Reported measurements

Al2O3 (ceramic, 96% purity, density 3.8 g/cc) | measured | Vickers hardness 1430 kgf/mm²
Ti0.7Nb0.3 (polycrystal, β, annealed 800 °C, water quenched) | measured | Vickers hardness 145 kgf/mm²
Fe3O4 (polycrystal) | measured | Vickers hardness 560 kgf/mm²
AlN (ceramic, 500 g load, translucent commercial grade) | measured | Vickers hardness 1100 kgf/mm²
Al2SiO4F2 (topaz) | measured | Vickers hardness 1300 kgf/mm²
Fe3Mo3C (complex cubic, 50 g load) | measured | Vickers hardness 1350 kgf/mm²
Al2O3 (ceramic, high-alumina bioceramic, grain size 3-6 um) | measured | Vickers hardness 2300 kgf/mm²
Mn3C (orthorhombic) | measured | Vickers hardness 1100 kgf/mm²